Experimental results

formula, source, extinction coefficient
Si (at 206.6 nm), measured, 2.909
Ag (at 2250 nm), measured, 15.4
"B (at 6.6 nm, near absorption edge, low-absorption side)", measured, 0.00041
"Ge (at 630 nm, bulk sample)", measured, 0.85
InAs (at 248 nm), measured, 2.871
"ThO2 (film, at 215 nm, 71.3 nm film, graded-index model with dispersion formula)", measured, 0.03
Ir (at 632.8 nm), measured, 4.61
"TiSi2 (at 590.4 nm, C54, along b)", measured, 2.6
Au (at 4000 nm), measured, 24.5
"In0.44Sn0.03O0.53 (amorphous, film, at 500 nm, 200 nm film, UV-assisted PLD)", measured, 0.011
"Ru (at 488 nm, in the basal plane)", measured, 4.72
"Ti (at 2000 nm, bulk sample)", measured, 4.84
"SiO2 (amorphous, at 10000 nm, vitreous silica)", measured, 0.23
"Si (at 10600 nm, 298 K)", measured, 0.00013
"VO2 (at 1550 nm, metallic phase, above transition)", measured, 2.64
"Pt (film, at 400 nm, 44 nm thin film, from fit to measured reflection absorbances)", measured, 2.02